By experiment, one obtains for BaTiO3 (at 633 nm, tetragonal, r42, clamped, 296 K) a Pockels coefficient of 730 pm/V.
By experiment, one obtains for NH4H2PO4 (at 633 nm, r41) a Pockels coefficient of 23 pm/V.
Measurements on ZnS (P63mc, at 630 nm, wurtzite, r33, clamped, magnitude, sign opposite to r13) yield a Pockels coefficient of 1.85 pm/V.
Measurements on HgS (at 3390 nm, trigonal (32), r41, clamped) yield a Pockels coefficient of 2.4 pm/V.